| Crystal | E_g (eV) |
|---|---|
| aluminum phosphide | 2.45 |
| barium aluminum sulfide (BaAl2S4) | 4.1 |
| CePd5Al2 | 0 |
| triiron aluminide | 0 |